Going from ZnBi12O20 to zinc aluminum selenide (ZnAl2Se4), the band gap rises from 2.69 eV to 3.5 eV.